Reported measurements

CdCr2Se4 (spinel, direct) | experimental | band gap 1.3 eV
CsInSe2 | experimental | band gap 2.8 eV
GaSb (extrapolated to 0 K, 0 K) | experimental | band gap 0.8 eV
Ga0.605In0.395P (film, direct, luminescence, 200 K) | experimental | band gap 2.2 eV
GaAs (low-temperature limit, 0 K) | experimental | band gap 1.5 eV
Ga2O3 (native surface oxide on Ga) | experimental | band gap 4.8 eV
FeSi2 (Cmce, β, pseudo-direct, approximate) | experimental | band gap 0.9 eV
SiO2 (amorphous, film) | experimental | band gap 8.7 eV
AlAs (indirect, 4 K) | experimental | band gap 2.2 eV
PbS (direct, near 0 K, 0 K) | experimental | band gap 0.3 eV
BP (indirect, approximate) | experimental | band gap 2.1 eV
ZnGeAs2 (I-42d, chalcopyrite, direct, 298 K) | experimental | band gap 1.1 eV
C (Fd-3m, diamond) | experimental | band gap 5.3 eV
PbO (β, massicot, approximate value) | experimental | band gap 2.8 eV
NaIn5S8 | experimental | band gap 2.4 eV
ZnAl2Se4 (direct, A exciton series limit, E||c, excitonic reflection spectra, 10 K) | experimental | band gap 3.7 eV
CdTe (Cl-doped, air-cleaved surface, SPV peak position, surface photovoltage spectroscopy, 298 K) | experimental | band gap 1.5 eV
FeP2 (ceramic, thermal gap, approximate, resistivity vs temperature, 550 to 800 K) | experimental | band gap 0.4 eV
RbCl | experimental | band gap 8.3 eV
HfO2 (300 K) | experimental | band gap 5.3 eV
GaN (300 K) | experimental | band gap 3.4 eV
SiC (P63mc, 4H, indirect) | experimental | band gap 3.3 eV
GaSb (rounded value) | experimental | band gap 0.8 eV
SnBi2S4 (hexagonal) | experimental | band gap 0.5 eV
MgO (cubic) | experimental | band gap 7.5 eV
AlAs (F-43m, zincblende, indirect, 0 K) | experimental | band gap 2.3 eV
Sr2FeGe2OS6 (tetragonal) | experimental | band gap 2.2 eV
AlN (P63mc, wurtzite, direct, 298 K) | experimental | band gap 6.1 eV
WSe2 (bulk, indirect) | experimental | band gap 1.2 eV
C (diamond, 298 K) | experimental | band gap 5.3 eV
PdSSe (PdS2 type) | experimental | band gap 0.7 eV
La3Ge2S8I (monoclinic) | experimental | band gap 3.1 eV